Measured properties

Experiments find that Si (purest material available, drift, 300 K) has an electron mobility of 1500 cm²/(V s).

Experiments find that Cd2SnO4 (film, 2e+21 carriers per cm³, degenerate n-type) has an electron mobility of 30 cm²/(V s).

Experiment gives C24Cs (average carrier mobility, donor graphite intercalation compound, in the basal plane, 300 K) an electron mobility of 268 cm²/(V s).

Experiment gives GaN (film, 2e+17 carriers per cm³, undoped MOCVD layer on sapphire, Hall, 300 K) an electron mobility of 80 cm²/(V s).

Experiment gives GaN (film, 1.3 um epitaxial layer on sapphire, Hall, 77 K) an electron mobility of 583 cm²/(V s).

Experiment gives GaSb (peak value, 77 K) an electron mobility of 12700 cm²/(V s).

Experiment gives Ga2O3 (C2/m, film, 4e+17 carriers per cm³, β, Si-doped, LPCVD on off-axis c-sapphire, highest of series) an electron mobility of 65 cm²/(V s).

Experiments find that CdS (film, n-type, evaporated film on mica, 0.002 ohm cm) has an electron mobility of 100 cm²/(V s).

Experiment gives SiC (R3m, 15R, n-type, N donors 6e16 cm-3, 298 K) an electron mobility of 500 cm²/(V s).

Experiments find that GaN (film, 1.8e+18 carriers per cm³, Si-doped MOCVD layer on sapphire, Hall, 300 K) has an electron mobility of 250 cm²/(V s).

Experiments find that SiC (6H, low-field, n-type, doping 1e17 cm-3) has an electron mobility of 350 cm²/(V s).

Experiments find that CdS (majority carrier, lightly doped, 300 K) has an electron mobility of 340 cm²/(V s).

Experiments find that SnO2 (highest reported value) has an electron mobility of 240 cm²/(V s).

Experiment gives Bi2Te3 (film, n-type, ordinary film without (00l) orientation, approximate) an electron mobility of 23 cm²/(V s).

Experiment gives InSb (F-43m, 77 K) an electron mobility of 1200000 cm²/(V s).

Experiment gives ZnO (film, heavily Ga,In-codoped (3 wt% Ga2O3, 0.25 wt% In2O3 source), 100.6 nm thick, on glass, Hall, 298 K) an electron mobility of 24.6 cm²/(V s).

Experiment gives CuInSe2 (298 K) an electron mobility of 1000 cm²/(V s).

Experiments find that ZnSnN2 (amorphous, film, 8.1e+18 carriers per cm³, n-type, annealed at 450 °C, X-ray amorphous, nanocrystalline, Hall) has an electron mobility of 1.22 cm²/(V s).

Experiments find that PbTe (n-type, Sb-doped, about 4E19 cm-3 electrons, Hall, 298 K) has an electron mobility of 364 cm²/(V s).

Experiments find that SnO2 (film, F-doped, on glass, annealed 300 C in Ar, Hall) has an electron mobility of 52 cm²/(V s).

Experiment gives InN (P63mc, wurtzite, 300 K) an electron mobility of 2700 cm²/(V s).

Experiments find that InSb (sphalerite, 298 K) has an electron mobility of 78000 cm²/(V s).

Experiments find that InAs (approximate, 300 K) has an electron mobility of 33000 cm²/(V s).

Experiment gives Ga0.47In0.53As (film, undoped n-type, under illumination, maximum value, on InP, 77 K) an electron mobility of 45000 cm²/(V s).